Measured properties

Fe (Im-3m, bcc, paramagnetic state, for Fe) was studied experimentally, and its activation energy of diffusion equals 239.7 kJ/mol.
As measured, Ag2S (for Cu, 443 to 993 K) is found to have an activation energy of diffusion of 6.66 kJ/mol.
As measured, Ti (polycrystal, α, for Si, 923 to 1073 K) is found to have an activation energy of diffusion of 105.2 kJ/mol.
As measured, Nb (for N, 623 to 1873 K) is found to have an activation energy of diffusion of 162 kJ/mol.
Ti (β, bcc, low-temperature term of two-exponential fit, for Ti) was studied experimentally, and its activation energy of diffusion equals 130 kJ/mol.
As measured, U0.1Zr0.9 (γ, chemical interdiffusion, for U-Zr, 1223 to 1348 K) is found to have an activation energy of diffusion of 171.8 kJ/mol.
As measured, V (polycrystal, for P, 1473 to 1723 K) is found to have an activation energy of diffusion of 208.5 kJ/mol.
As measured, Al (for Cu) is found to have an activation energy of diffusion of 135 kJ/mol.
Ni0.571Cr0.429 (for Ni, 1323 to 1523 K) was studied experimentally, and its activation energy of diffusion equals 231.1 kJ/mol.
Ti (beta, second of two exponential terms, for Ni, 1203 to 1923 K) was studied experimentally, and its activation energy of diffusion equals 220 kJ/mol.
Cu0.992In0.008 (polycrystal, for Cu, 1005 to 1145 K) was studied experimentally, and its activation energy of diffusion equals 200 kJ/mol.
As measured, Ti (alpha, for Cu, 1030 to 1100 K) is found to have an activation energy of diffusion of 195 kJ/mol.
As measured, Nb (Im-3m, bcc, for C) is found to have an activation energy of diffusion of 141 kJ/mol.
As measured, Ag2Se (α, for Ag, 421 to 673 K) is found to have an activation energy of diffusion of 12.3 kJ/mol.
KAlSi3O8 (sanidine, 4He, natural mineral, sample 1, for He) was studied experimentally, and its activation energy of diffusion equals 70 kJ/mol.
Pd80Si20 (amorphous, hydrogen content unknown, for H) was studied experimentally, and its activation energy of diffusion equals 24 kJ/mol.
As measured, Ni (interstitial solute, for H) is found to have an activation energy of diffusion of 41.2 kJ/mol.
Fe (Im-3m, α, for Fe, 973 to 1063 K) was studied experimentally, and its activation energy of diffusion equals 253 kJ/mol.
As measured, Ca5(PO4)3F (fluorapatite, hydrothermal, 100 MPa H2O, for O, in the basal plane, 1073 to 1373 K) is found to have an activation energy of diffusion of 125.5 kJ/mol.
As measured, Nb0.15Zr0.85 (polycrystal, for Nb, 1473 to 1773 K) is found to have an activation energy of diffusion of 242.8 kJ/mol.
As measured, Ce (δ, for Co, 1003 to 1048 K) is found to have an activation energy of diffusion of 33.5 kJ/mol.
Cu (for Fe) was studied experimentally, and its activation energy of diffusion equals 216.9 kJ/mol.
As measured, In (polycrystal, for Tl, 323 to 428 K) is found to have an activation energy of diffusion of 65 kJ/mol.
Fe (γ, for Ni) was studied experimentally, and its activation energy of diffusion equals 276.3 kJ/mol.